| compound | bond length [Å], experimental |
|---|---|
| MnSb (P63/mmc, NiAs type, for Mn-Mn, along c) | 2.89 |
| CdI2 (P-3m1, CdI2 type, for Cd-I) | 3 |
| KAlSi3O8 (microcline, for Al-O) | 1.75 |
| Mg2SiO4 (γ, for Si-O) | 1.655 |